{"formula": "SrMn3P4O14 (powder, upper transition TN1; second magnetic transition at 1.75 K)", "source": "measured", "Néel temperature [K]": 2.2}
{"formula": "Ba3NdIr2O9 (hexagonal perovskite)", "source": "measured", "Néel temperature [K]": 20}
{"formula": "RbCrF3", "source": "measured", "Néel temperature [K]": 50}
{"formula": "Dy (antiferromagnetic (helical or modulated) to paramagnetic transition)", "source": "measured", "Néel temperature [K]": 179}